{"formula": "Li2PrF6 (Li2ZrF6 type)", "source": "lab-measured", "unit cell": "a = 5.05 Å, c = 4.85 Å"}
{"formula": "Al0.2Si1.8N1.8O1.2 (O-SiAlON, orthorhombic)", "source": "lab-measured", "unit cell": "a = 5.5 Å"}
{"formula": "Ni2MnIn (Fm-3m, L2_1)", "source": "lab-measured", "unit cell": "a = 6.07 Å"}
{"formula": "Na2MnGe2Se6 (tetragonal, 153 K)", "source": "lab-measured", "unit cell": "a = 7.77 Å, c = 19.08 Å"}